[experimental] Pb (listed as dc conductivity, 298 K): resistivity = 21.9 μΩ cm
[experimental] Ta2C (293 K): resistivity = 49 μΩ cm
[experimental] Fe0.5124Ni0.4876 (273 K): resistivity = 28.4 μΩ cm
[experimental] Ir (200 K): resistivity = 3.25 μΩ cm
[experimental] Ni3Al (300 K): resistivity = 32.59 μΩ cm
[experimental] USi3 (Pm-3m, AuCu3 type, 300 K): resistivity = 25 μΩ cm
[experimental] HfB2 (hexagonal): resistivity = 9 μΩ cm
[experimental] Zn (688 K): resistivity = 17 μΩ cm
[experimental] Al (Fm-3m, fcc, 293 K): resistivity = 2.72 μΩ cm
[experimental] ThC (0.25% free carbon, 298 K): resistivity = 25 μΩ cm
[experimental] Ce (Fm-3m, γ, 298 K): resistivity = 74.4 μΩ cm
[experimental] Yb (solid at melting point, 1097 K): resistivity = 74 μΩ cm
[experimental] Pt0.949Ir0.051: resistivity = 19 μΩ cm
[experimental] Sm (298 K): resistivity = 88.3 μΩ cm
[experimental] Hf (ideal, residual resistivity subtracted, 273 K): resistivity = 28 μΩ cm
[experimental] Ga (electrical conductivity, 300 K): resistivity = 14.9 μΩ cm
[experimental] Pu (polycrystal, alpha, 273 K): resistivity = 146.45 μΩ cm
[experimental] Pt0.779Rh0.221 (annealed): resistivity = 19 μΩ cm
[experimental] TiN (cubic): resistivity = 25 μΩ cm
[experimental] C (film, graphite, highly oriented film from 18 um polymer, 3200 C, in the basal plane, 300 K): resistivity = 55.6 μΩ cm
[experimental] Fe (298 K): resistivity = 10 μΩ cm
[experimental] Pt: resistivity = 10.65 μΩ cm
[experimental] Y (residual resistivity subtracted, 200 K): resistivity = 37.6 μΩ cm
[experimental] Au (99.9% purity): resistivity = 2.3 μΩ cm